Laboratory data

[experimental] CrCl3(H2O)6 (rhombic): melting point = 90 °C
[experimental] Na3VCl6 (incongruent, melts with decomposition): melting point = 535 °C
[experimental] BF3: melting point = -128.7 °C
[experimental] PF3S (triple point): melting point = -148.8 °C
[experimental] Al2(SO4)3(H2O)18: melting point = 88 °C
[experimental] Ar (solid): melting point = -189 °C
[experimental] PbSO4: melting point = 1090 °C
[experimental] FeO: melting point = 1366 °C